Reported measurements

Task: give the experimental result for LiNd(PO3)4 (C2/c, monoclinic, average, 8-coordinate Nd, for Nd-O).
Answer: bond length 2.46 Å

Q: What bond length has been measured for AuF3 (P6122, AuF3 type, hexagonal, bridging F, for Au-F)?
A: 2.04 Å.